Reported measurements

When NaAl11O17 (ceramic, beta alumina, polycrystalline, for Na) is measured, the activation energy of ionic conduction is 0.25 eV.